{"formula": "Zn2Mo3O8 (film, direct, polycrystalline film, UV-visible Tauc plot)", "source": "lab-measured", "optical gap [eV]": 2.07}
{"formula": "HfO2 (film, ion-beam sputtered, deposition run 1 of 9, spectrophotometry)", "source": "lab-measured", "optical gap [eV]": 4.97}
{"formula": "Ga2Se3 (β, reflection spectra, 300 K)", "source": "lab-measured", "optical gap [eV]": 2.0}
{"formula": "ZrO2 (crystalline oxide formed at 400 C)", "source": "lab-measured", "optical gap [eV]": 4.77}
{"formula": "ZnO (P63mc, film, wurtzite, sol-gel, solution 1, preheated 250 C, annealed 500 C, optical transmittance)", "source": "lab-measured", "optical gap [eV]": 3.33}
{"formula": "GaP (onset of absorption)", "source": "lab-measured", "optical gap [eV]": 2.2}
{"formula": "TeO2 (amorphous, film, reactively sputtered, slightly substoichiometric TeO2-x)", "source": "lab-measured", "optical gap [eV]": 3.76}
{"formula": "YMnO3 (hexagonal, absorption edge, 298 K)", "source": "lab-measured", "optical gap [eV]": 1.28}
{"formula": "V2O5 (direct forbidden transition fit, E parallel to a, polarized optical absorption, along a)", "source": "lab-measured", "optical gap [eV]": 2.36}
{"formula": "C0.697H0.303 (amorphous, film, a-C:H, plasma deposited from methane, 400 V bias)", "source": "lab-measured", "optical gap [eV]": 1.36}
{"formula": "Mg0.36Zn0.64O (film, from alpha squared fit, film grown by PLD, optical transmittance, 298 K)", "source": "lab-measured", "optical gap [eV]": 4.15}
{"formula": "Fe2O3 (R-3c, film, α, as-deposited, contains Fe(II), indirect-type plot, optical absorption Tauc plot)", "source": "lab-measured", "optical gap [eV]": 1.97}
{"formula": "GaN (film, absorption edge, approximate, optical transmission, 300 K)", "source": "lab-measured", "optical gap [eV]": 3.4}
{"formula": "Si0.42Ge0.58 (amorphous, film, hydrogenated amorphous alloy)", "source": "lab-measured", "optical gap [eV]": 1.25}
{"formula": "ZnTe (film, p-type, heavily Sb-doped (about 2% Sb in flux), optical absorption)", "source": "lab-measured", "optical gap [eV]": 2.2}
{"formula": "Ag2In2GeS6 (150 K)", "source": "lab-measured", "optical gap [eV]": 2.02}